When As (Debye fit near T = 0.3 theta, calorimetric) is measured, the Debye temperature is 275 K.